{"formula": "Cs2Cd(SO4)2(H2O)6 (at 589 nm, greatest principal value, 298 K)", "source": "experimental", "refractive index": 1.5}
{"formula": "Cu2Mg2(CO3)(OH)6(H2O)2 (at 589 nm, callaghanite, middle principal value)", "source": "experimental", "refractive index": 1.7}
{"formula": "PbCrO4 (at 589 nm, crocoite, single value for anisotropic crystal)", "source": "experimental", "refractive index": 2.4}
{"formula": "Rb2Fe(SO4)2(H2O)6 (at 431 nm, greatest principal value)", "source": "experimental", "refractive index": 1.5}
{"formula": "Al4Si4O10(OH)8 (kaolinite)", "source": "experimental", "refractive index": 1.6}
{"formula": "SiO2 (amorphous, at 670.8 nm, fused silica, 291 K)", "source": "experimental", "refractive index": 1.5}
{"formula": "KTa0.65Nb0.35O3 (at 633 nm, cubic perovskite, 298 K)", "source": "experimental", "refractive index": 2.3}
{"formula": "Co (at 2200 nm)", "source": "experimental", "refractive index": 5.7}
{"formula": "BaB2O4 (at 1064 nm, β, along c)", "source": "experimental", "refractive index": 1.5}
{"formula": "MgF2 (film, antireflection coating)", "source": "experimental", "refractive index": 1.4}
{"formula": "K8Ca(Si2O5)5 (at 589 nm, least principal value)", "source": "experimental", "refractive index": 1.5}
{"formula": "Al (film, at 578 nm, vacuum-evaporated, 1961 high-purity film)", "source": "experimental", "refractive index": 0.93}
{"formula": "(NH4)H2PO4 (at 632.8 nm, tetragonal, along c, 297.95 K)", "source": "experimental", "refractive index": 1.5}
{"formula": "Al2O3 (R-3c, ruby, Cr3+-doped laser crystal, in the basal plane)", "source": "experimental", "refractive index": 1.8}
{"formula": "KCu(CN)2 (at 589 nm, least principal value)", "source": "experimental", "refractive index": 1.6}
{"formula": "KAu(CN)2 (R-3, at 589 nm, in the basal plane)", "source": "experimental", "refractive index": 1.6}